Laboratory data

composition & method & resistivity [μΩ cm] \\
\hline
WC (298 K) & experiment & 19.157 \\
Sc (polycrystal, 573.2 K) & experiment & 115 \\
Cu3Au (atomically ordered, 293 K) & experiment & 4.27 \\
Cr (electrical conductivity, 300 K) & experiment & 12 \\
As (grey, 298 K) & experiment & 25.6 \\
Pt0.826Rh0.174 (annealed, composition converted from wt%, 273.15 K) & experiment & 19.4 \\
Ag (conductivity, at zero frequency, 298 K) & experiment & 1.62 \\
La (293 K) & experiment & 60 \\
Ba (300 K) & experiment & 34.3 \\
Au0.057Pd0.943 (400 K) & experiment & 17.81 \\
Fe (Cioffi pure iron, impurities below 0.05 wt%) & experiment & 10 \\
Ti (polycrystal, commercially pure, 293 K) & experiment & 48.2 \\
MnSi (293 K) & experiment & 259 \\
Rb3C60 & experiment & 4700 \\
Tc (273 K) & experiment & 16.7 \\
Ni0.674Cr0.326 (annealed 400 C 1 h, nominal composition converted from wt%) & experiment & 114 \\